Laboratory data

SiO2 (liquid metal, in ultrahigh vacuum, with Ga, 303 K) by measurement -> work of adhesion 0.261 J/m²
SiO2 (liquid metal, in high vacuum, with Cu, 1423 K) by measurement -> work of adhesion 0.474 J/m²
TiB2 (liquid metal, argon, with Fe) by measurement -> work of adhesion 1.65 J/m²
HfB2 (liquid metal, argon, with Fe) by measurement -> work of adhesion 1.53 J/m²